| composition | piezoelectric coefficient d33 [pC/N], lab-measured |
|---|---|
| K0.45Na0.55NbO3 (ceramic, perovskite, 0.5 mol% K4CuNb8O23-doped, textured, F001 95%) | 133 |
| ZnO (P63mc, wurtzite, approximate value) | 10 |
| Pb(Zn0.3333Nb0.6667)O3 (effective coefficient for the cut, along [111]) | 83 |
| CaBi4Ti4O15 (ceramic, bismuth layer-structured, m=4, poled ceramic, 298 K) | 13.9 |